Values from experiment

Mo2S3 (monoclinic) by measurement -> monoclinic angle β 102 °
AlPO4(H2O)2 (metavariscite) by measurement -> monoclinic angle β 90 °
ZnSO4(H2O)4 (boyleite) by measurement -> monoclinic angle β 90 °
UO3 (β) by measurement -> monoclinic angle β 99 °